ZnTe (film, at 700 nm, evaporated layer) | lab-measured | extinction coefficient 0.19
Cu (at 600 nm, bulk sample) | lab-measured | extinction coefficient 3.2867
NiSi2 (film, at 400 nm, polycrystalline film) | lab-measured | extinction coefficient 2.496
Cu (at 633 nm) | lab-measured | extinction coefficient 3.41
PbSe (at 1060 nm, 298 K) | lab-measured | extinction coefficient 1.4
W (at 1239.8 nm) | lab-measured | extinction coefficient 4.32
CdTe (at 633 nm) | lab-measured | extinction coefficient 0.24
FeS2 (Pa-3, at 496 nm, pyrite type) | lab-measured | extinction coefficient 3
MoS2 (monolayer, at 633 nm) | lab-measured | extinction coefficient 1.1724
Cu (at 500 nm) | lab-measured | extinction coefficient 2.42
HfSi2 (film, at 193.7 nm, polycrystalline film) | lab-measured | extinction coefficient 2.038
Se (amorphous, at 398.1 nm, glassy) | lab-measured | extinction coefficient 1.23
MgZn2 (at 500 nm) | lab-measured | extinction coefficient 4.5
Al (film, at 550 nm, indicative, varies with preparation) | lab-measured | extinction coefficient 6.033
Ni (film, at 660 nm, evaporated) | lab-measured | extinction coefficient 3.89
Bi (at 41.33 nm, 298 K) | lab-measured | extinction coefficient 0.127
Al (at 413.3 nm) | lab-measured | extinction coefficient 5.024
Ir3Si5 (film, at 590.4 nm, polycrystalline film) | lab-measured | extinction coefficient 1.846
ZrSi2 (film, at 619.9 nm, polycrystalline film) | lab-measured | extinction coefficient 3.11
TiO2 (P42/mnm, at 266 nm, rutile, bulk, in the basal plane, 298 K) | lab-measured | extinction coefficient 1.7
Bi (at 61.99 nm, 298 K) | lab-measured | extinction coefficient 0.103
Ag (at 495.9 nm) | lab-measured | extinction coefficient 2.88
Ag (at 620 nm) | lab-measured | extinction coefficient 3.88
Fe2O3 (R-3c, at 589 nm, hematite, along c) | lab-measured | extinction coefficient 0.32